PbVO2(SeO3)F
Forbidden gap: 2.69 eV

V3As
Forbidden gap: 0 eV